In the laboratory, NH4NO3 (solid, between phases I and II, 459.8 K) shows a transition pressure of 0.8826 GPa.
In the laboratory, EuSe (Fm-3m, NaCl type, to CsCl structure, approximate) shows a transition pressure of 14.5 GPa.